InSb (293 K) was studied experimentally, and its density equals 5.789 g/cm³.
Fe2O3 (R-3c, hematite) was studied experimentally, and its density equals 5.27 g/cm³.
PuS was studied experimentally, and its density equals 10.6 g/cm³.
BaTi2O5 (monoclinic) was studied experimentally, and its density equals 5.2 g/cm³.
As measured, CaMgSi2O6 (diopside, at 1 atm) is found to have a density of 3.275 g/cm³.
Fe (purified iron, 0.05% impurity, hydrogen annealed) was studied experimentally, and its density equals 7.88 g/cm³.
Zn (P63/mmc, hcp, 298 K) was studied experimentally, and its density equals 7.131 g/cm³.
As measured, Fe(NO3)2(H2O)6 is found to have a density of 1.62 g/cm³.
As measured, PbSnS2 (teallite, 298 K) is found to have a density of 6.5 g/cm³.
HgS (α, hexagonal) was studied experimentally, and its density equals 8.1 g/cm³.
As measured, CsAl(SO4)2(H2O)12 (alum) is found to have a density of 1.97 g/cm³.
As measured, MgCO3 (magnesite, 298 K) is found to have a density of 3.009 g/cm³.
As measured, Na2SO4(H2O)10 (P21/c, mirabilite) is found to have a density of 1.464 g/cm³.
Mo was studied experimentally, and its density equals 10.3 g/cm³.
As measured, As4S3 (dimorphite (II), natural mineral) is found to have a density of 3.58 g/cm³.
As measured, PbBi2Te2S2 (aleksite, trigonal, calculated from X-ray cell) is found to have a density of 7.8 g/cm³.
As measured, NH4PH2O2 (orthorhombic, 298 K) is found to have a density of 1.634 g/cm³.
Nb6Cl14 was studied experimentally, and its density equals 3.78 g/cm³.
As measured, CrSi (cubic) is found to have a density of 5.38 g/cm³.
As measured, UB4 (P4/mbm, ThB4 type) is found to have a density of 9.32 g/cm³.
Al2O3 (corundum, ruby, lightly Cr-doped) was studied experimentally, and its density equals 4 g/cm³.
As measured, Ba2Co2Fe12O22 (Y-type) is found to have a density of 5.4 g/cm³.
FeAsO4(H2O)2 (scorodite) was studied experimentally, and its density equals 3.3 g/cm³.
BaLaTh(VO4)3 (P21/c, monazite type, directly measured, not X-ray) was studied experimentally, and its density equals 5.52 g/cm³.
U (orthorhombic, 293 K) was studied experimentally, and its density equals 19.05 g/cm³.
ZnAl2O4 (Fd-3m, gahnite (spinel), synthetic, blue) was studied experimentally, and its density equals 4.4 g/cm³.
As measured, As4S3 (Pnma, dimorphite I) is found to have a density of 3.51 g/cm³.
LiNbO3 (R3c) was studied experimentally, and its density equals 4.618 g/cm³.
As measured, RhSi (P213, B20) is found to have a density of 8.5 g/cm³.
Se (grey, 298 K) was studied experimentally, and its density equals 4.809 g/cm³.
As measured, PbS2O3 (Pbca) is found to have a density of 5.18 g/cm³.
InP (F-43m, zincblende) was studied experimentally, and its density equals 4.789 g/cm³.